Laboratory data

As measured, KOs2O6 (β-pyrochlore) is found to have a Debye temperature of 280 K.
As measured, Ag (Debye fit where cv is half the Dulong-Petit value, calorimetric) is found to have a Debye temperature of 215 K.
As measured, Si (calorimetric, 1 to 100 K) is found to have a Debye temperature of 658 K.
As measured, Mo (bcc) is found to have a Debye temperature of 450 K.
As measured, Nb0.6Re0.1Zr0.1Hf0.1Ti0.1 (calorimetric) is found to have a Debye temperature of 240 K.
Ag (from sound velocities, elastic) was studied experimentally, and its Debye temperature equals 214 K.
Au (from specific heat near T = half the Debye temperature, calorimetric) was studied experimentally, and its Debye temperature equals 180 K.
Bi (fit at T near theta/2, calorimetric) was studied experimentally, and its Debye temperature equals 120 K.
As measured, FeCr2O4 (chromite, elastic) is found to have a Debye temperature of 695 K.
Sn (from specific heat between 1/3 and 2/3 of theta, calorimetric) was studied experimentally, and its Debye temperature equals 160 K.
As measured, Ni (from room-temperature elastic moduli, elastic, 298 K) is found to have a Debye temperature of 471 K.
As measured, Tl (hexagonal) is found to have a Debye temperature of 96 K.